Experiments find that RbNaCaTh(Si8O20) (tetragonal, along c, 873 K) has a linear thermal expansion coefficient of 9.8 10⁻⁶/K.
Experiments find that LiAlSi2O6 (ceramic, beta-spodumene, synthetic, Li2O:Al2O3:SiO2 1:1:4) has a linear thermal expansion coefficient of 0.9 10⁻⁶/K.
Experiments find that Ca (100 K) has a linear thermal expansion coefficient of 16.7 10⁻⁶/K.
Experiment gives Ni (film, average in polycrystalline thin film) a linear thermal expansion coefficient of 13.4 10⁻⁶/K.
Experiment gives Mg2Al4Si5O18 (ceramic, cordierite) a linear thermal expansion coefficient of 1 10⁻⁶/K.
Experiment gives (ZrO2)0.9548(Y2O3)0.0452 (1273 K) a linear thermal expansion coefficient of 11 10⁻⁶/K.
Experiment gives AgI (along c, 313 K) a linear thermal expansion coefficient of -3.97 10⁻⁶/K.
Experiment gives Pu (γ, face-centered orthorhombic (oF8), phase stable 207 to 315 C) a linear thermal expansion coefficient of 34.6 10⁻⁶/K.
Experiment gives Si3N4 (along c) a linear thermal expansion coefficient of 3.37 10⁻⁶/K.
Experiment gives LaAlO3 (trigonal perovskite) a linear thermal expansion coefficient of 12.6 10⁻⁶/K.
Experiment gives AgGaSe2 (I-42d, powder, chalcopyrite, average over axes, 301 K) a linear thermal expansion coefficient of 6.5 10⁻⁶/K.
Experiment gives Lu2O3 (Ia-3) a linear thermal expansion coefficient of 5.3 10⁻⁶/K.